Measured properties

Task: give the experimental result for SiO2 (α-quartz, in the basal plane, 844 K).
Answer: linear thermal expansion coefficient 140 10⁻⁶/K

Q: What linear thermal expansion coefficient has been measured for ZnO (constant term of fitted polynomial, slightly extrapolated to 0 °C, along c, 273 K)?
A: 3.53 10⁻⁶/K.

Q: What linear thermal expansion coefficient has been measured for Pt (Fm-3m, fcc, 298 to 1773 K)?
A: 11.31 10⁻⁶/K.

Q: What linear thermal expansion coefficient has been measured for Y0.5Ca0.5MnO3?
A: 11 10⁻⁶/K.

Q: What linear thermal expansion coefficient has been measured for Sc2W3O12 (Pbcn, orthorhombic, average linear, 303 to 1073 K)?
A: -1.9 10⁻⁶/K.

Task: give the experimental result for SiO2 (amorphous, quartz glass, 289 to 1255 K).
Answer: linear thermal expansion coefficient 0.54 10⁻⁶/K

Q: What linear thermal expansion coefficient has been measured for BeO (2273 K)?
A: 15.3 10⁻⁶/K.

Task: give the experimental result for Cu (99.95% purity).
Answer: linear thermal expansion coefficient 16.5 10⁻⁶/K

Task: give the experimental result for VC0.44 (hexagonal, 298 to 1273 K).
Answer: linear thermal expansion coefficient 6.18 10⁻⁶/K

Q: What linear thermal expansion coefficient has been measured for TiC (cubic, 298 to 1273 K)?
A: 7.4 10⁻⁶/K.

Q: What linear thermal expansion coefficient has been measured for BeO (along c, 301 to 1022 K)?
A: 7.8 10⁻⁶/K.

Q: What linear thermal expansion coefficient has been measured for Al (99.99% Al, mean over range, 293 to 373 K)?
A: 23.86 10⁻⁶/K.